Measured properties

MoO3 (orthorhombic) | experimental | unit cell a = 3.963 Å, b = 13.856 Å, c = 3.697 Å
Cu2CdSiS4 (orthorhombic) | experimental | unit cell b = 6.485 Å
Cr2Te3 (P-31c, trigonal Cr2S3 type, 85 K) | experimental | unit cell a = 6.823 Å, c = 11.8 Å
Zn3Pb3TeP2O14 (trigonal) | experimental | unit cell a = 8.383 Å
YbFeMgO4 (R-3m, (1,1)-type) | experimental | unit cell c = 25.11 Å
La0.5Ca0.45K0.05MnO3 (powder, orthorhombic perovskite, Pbnm, 298 K) | experimental | unit cell a = 5.44 Å, b = 5.418 Å, c = 7.641 Å
Ag0.225Zn0.775 (hP2) | experimental | unit cell a = 2.823 Å, c = 4.427 Å
(NH4)2NaBi(NO2)6 (J2_1 or related structure) | experimental | unit cell a = 10.99 Å
Ge8Sb2Te6Se5 (rhombohedral, hexagonal setting) | experimental | unit cell a = 4.157 Å, c = 10.37 Å
Ti0.953V0.047 (P63/mmc, α, 5 wt% V nominal) | experimental | unit cell a = 2.943 Å, c = 4.649 Å
TaFeTe4 (α, before annealing) | experimental | unit cell b = 3.665 Å
HoBa2Cu3O7 (orthorhombic 123) | experimental | unit cell a = 3.821 Å
Na2Mg3Fe2(Si8O22)(OH)2 (magnesioriebeckite, tremolite type) | experimental | unit cell a = 9.733 Å, b = 17.946 Å, c = 5.299 Å
VS (P63mc, NiAs type) | experimental | unit cell a = 3.36 Å, c = 5.813 Å
WSi2 (hexagonal) | experimental | unit cell a = 4.614 Å, c = 6.414 Å
Tl2NaBi(NO2)6 (J2_1 or related cubic structure) | experimental | unit cell a = 11.03 Å
S8O | experimental | unit cell a = 13.197 Å, b = 7.973 Å, c = 8.096 Å
Y1.2Lu0.5Sm0.4Ca0.9Ge0.9Fe4.1O12 (Ia-3d, film, garnet) | experimental | unit cell a = 12.383 Å
SmCo3B2 (P6/mmm, 298 K) | experimental | unit cell a = 5.11 Å
Ca5(PO4)3F (fluorapatite, natural Durango crystal, minor Cl and rare earths) | experimental | unit cell a = 9.39 Å, c = 6.88 Å
Li2CrO4(H2O)2 | experimental | unit cell a = 7.746 Å, b = 12.011 Å, c = 5.509 Å
CaMnO3 (GdFeO3 type, Pnma setting) | experimental | unit cell a = 5.278 Å, b = 7.454 Å, c = 5.276 Å
Cu9Fe8S16 (talnakhite, cubic) | experimental | unit cell a = 10.591 Å
Al1.8Zr0.1Mg0.1W3O12 (ceramic, orthorhombic, 298 K) | experimental | unit cell a = 9.134 Å, b = 12.591 Å, c = 9.043 Å